Experimental results

According to lab measurements, Ga2O3 (β, 298 K) has an elastic constant C25 of 2 GPa.